Experimental results

## AlPO4 (AlPO4-8 (AET))
Experimental results
unit cell: a = 33.29 Å, b = 14.76 Å, c = 8.257 Å

## Na3Ce(PO4)2 (vitusite, pseudo-cell, superlattice reflections ignored)
Experimental results
unit cell: a = 14.091 Å, b = 5.357 Å, c = 18.74 Å

## Cs4Pu(SO4)4(H2O)2
Experimental results
unit cell: a = 18.642 Å, b = 10.488 Å, c = 20.445 Å

## BaY2F8 (monoclinic)
Experimental results
unit cell: a = 6.98 Å, b = 10.51 Å, c = 4.26 Å